Values from experiment

SrZrO3 (mean over a temperature range) by measurement -> linear thermal expansion coefficient 9.6 10⁻⁶/K
Te (in the basal plane, 450 K) by measurement -> linear thermal expansion coefficient 31.9 10⁻⁶/K
Al2(MoO4)3 (P21/c, ceramic, monoclinic, 300 to 473 K) by measurement -> linear thermal expansion coefficient 8.7 10⁻⁶/K
MgO (periclase, 293 K) by measurement -> linear thermal expansion coefficient 10.5 10⁻⁶/K
LaNbO4 (I41/a, scheelite, undoped, on cooling, 773 to 1273 K) by measurement -> linear thermal expansion coefficient 8.4 10⁻⁶/K
Zn0.5AlSi2O6 (high-quartz type, along a, 293 to 1073 K) by measurement -> linear thermal expansion coefficient -0.5 10⁻⁶/K
Rh (500 K) by measurement -> linear thermal expansion coefficient 9.3 10⁻⁶/K
Mo by measurement -> linear thermal expansion coefficient 5.5 10⁻⁶/K
KI by measurement -> linear thermal expansion coefficient 45 10⁻⁶/K
Th0.05Ce0.90Zr0.05O2 (average lattice expansion, 293 to 1473 K) by measurement -> linear thermal expansion coefficient 11.91 10⁻⁶/K
SrCu3Fe4O12 (A-site-ordered double perovskite, negative expansion during charge transfer, 170 to 270 K) by measurement -> linear thermal expansion coefficient -22.6 10⁻⁶/K
Al2O3 (R-3c, α, mean up to 800 C) by measurement -> linear thermal expansion coefficient 9.2 10⁻⁶/K
In (along c, 200 K) by measurement -> linear thermal expansion coefficient 5.6 10⁻⁶/K
Tb (average over crystal axes, 1100 K) by measurement -> linear thermal expansion coefficient 16 10⁻⁶/K
KMg3(AlSi3O10)(OH)2 (phlogopite, natural mica, in the basal plane, 293 to 473 K) by measurement -> linear thermal expansion coefficient 13.5 10⁻⁶/K
Si3N4 (hexagonal, 293 to 1273 K) by measurement -> linear thermal expansion coefficient 2.5 10⁻⁶/K